Laboratory data

Experiments find that Hg2ClO (at 671 nm, terlinguaite, middle principal value) has a refractive index of 2.6.
Experiment gives (ZrO2)0.83(Y2O3)0.17 (at 435.8 nm, cubic) a refractive index of 2.1.
Experiment gives Fe3(SO4)2(OH)5(H2O)2 (R3m, at 589 nm, carphosiderite, along c) a refractive index of 1.7.
Experiment gives FeCl2 (at 589 nm, lawrencite, in the basal plane) a refractive index of 1.6.
Experiment gives Ca5(SiO4)2CO3 (P21/c, at 589 nm, spurrite, middle principal value) a refractive index of 1.7.
Experiment gives SiC (at 589 nm, α, least principal value) a refractive index of 2.6.
Experiments find that NH4I (at 656 nm, cubic) has a refractive index of 1.7.
Experiment gives Y3Al5O12 (at 1000 nm, YAG) a refractive index of 1.8.